Laboratory data

| compound | bond length [Å], experimental |
|---|---|
| NbS3 (P-1, type I, triclinic, shortest Nb-S distance, Nb II-S(1), for Nb-S) | 2.432 |
| PtI2 (for Pt-I) | 2.597 |
| BaCl2 (Fm-3m, fluorite, for Ba-Cl) | 3.17 |
| Fe2La2S5 (Cmc21, mean, tetrahedral Fe site, for Fe-S) | 2.32 |
| Ti2O3 (R-3c, corundum type, shorter of two Ti-O distances, for Ti-O, 450 K) | 2.021 |
| Ba2FeMoO6 (I4/mmm, tetragonal double perovskite, apical O1, two bonds, for Fe-O, 290 K) | 2.09 |
| NaZn2(OH)(MoO4)2(H2O) (C2/m, shorter of two distances, for Na-O) | 2.448 |
| Cs2MnF5 (P4/mmm, terminal F, for Mn-F) | 1.856 |
| P (Cmce, black, A17, for P-P) | 2.25 |
| (NH4)2SeCl6 (cubic, for Se-Cl) | 2.38 |
| TiCl2 (CdX2 type (layered), for Ti-Cl) | 2.499 |
| V2GeC (P63/mmc, H-phase, for V-Ge) | 2.65 |
| Cr2S3 (rhombohedral, for Cr-S) | 2.42 |
| Fe2P2S6 (C2/m, for P-P) | 2.2 |
| Ba3Al3P5 (R-3c, Al2-P2 bond, for Al-P) | 2.364 |
| Mg2SiO4 (Pnma, forsterite, Mg2-O3, two shorter bonds, for Mg-O) | 2.064 |
| Cu(OH)Cl (Pna21, β, orthorhombic, approximate mean of the two short Cu-Cl bonds, for Cu-Cl) | 2.3 |
| Cs2Ba(O3)4(NH3)2 (one of two inequivalent O-O bonds, for O-O) | 1.337 |
| EuCo2P2 (I4/mmm, ThCr2Si2 type, for Co-P) | 2.23 |
| TiO2 (Pbca, brookite, shortest in distorted octahedron, for Ti-O) | 1.87 |
| (TaSe4)2I (I422, all Ta-Ta chain distances equivalent, for Ta-Ta, along c) | 3.206 |
| PtS2 (CdX2 type (layered), for Pt-S) | 2.34 |
| Ca2PO4Cl (Pbcm, average, Ca on C2 site, for Ca-O) | 2.46 |
| N3P3Br6 (Pnma, P(2)-Br(3), for P-Br) | 2.168 |